Laboratory data

In the laboratory, Tb (P63/mmc, polycrystal, α, close-packed hexagonal, 297 K) shows a linear thermal expansion coefficient of 10 10⁻⁶/K.
In the laboratory, Na (253 to 373 K) shows a linear thermal expansion coefficient of 71 10⁻⁶/K.
In the laboratory, Fe (Fm-3m, γ (fcc), high-temperature phase) shows a linear thermal expansion coefficient of 22 10⁻⁶/K.
In the laboratory, Cu0.9726Sn0.0274 (polycrystal, 5 wt% Sn, 293 to 573 K) shows a linear thermal expansion coefficient of 18 10⁻⁶/K.
In the laboratory, Bi (in the basal plane, 500 K) shows a linear thermal expansion coefficient of 12 10⁻⁶/K.
In the laboratory, Ba8Ga16Ge30 (clathrate type I, 300 to 1000 K) shows a linear thermal expansion coefficient of 14 10⁻⁶/K.
In the laboratory, NiFe2O4 (spinel, 1073 K) shows a linear thermal expansion coefficient of 11 10⁻⁶/K.
In the laboratory, U (α, 273 to 373 K) shows a linear thermal expansion coefficient of 15 10⁻⁶/K.